{"formula": "Cr3O (Pm-3n, A15)", "source": "lab-measured", "unit cell": "a = 4.54 Å"}
{"formula": "Mn0.375Pt0.625O2 (powder, orthorhombic CaCl2 type)", "source": "lab-measured", "unit cell": "a = 4.4 Å, b = 4.57 Å, c = 3.05 Å"}
{"formula": "LiCo0.5Ge1.5O4 (spinel)", "source": "lab-measured", "unit cell": "a = 8.2 Å"}
{"formula": "Ga6K20As12.66 (P63/m)", "source": "lab-measured", "unit cell": "a = 16.78 Å, c = 5.25 Å"}
{"formula": "TbCrB4 (298 K)", "source": "lab-measured", "unit cell": "b = 11.51 Å, c = 3.46 Å"}
{"formula": "BaPb3 (hR9)", "source": "lab-measured", "unit cell": "a = 7.29 Å, c = 25.77 Å"}
{"formula": "LiAlSi4O10 (petalite)", "source": "lab-measured", "unit cell": "a = 11.76 Å, b = 5.14 Å, c = 7.62 Å"}
{"formula": "HBr (face-centred orthorhombic, low-temperature form, below 110 K)", "source": "lab-measured", "unit cell": "a = 5.55 Å, b = 5.64 Å, c = 6.06 Å"}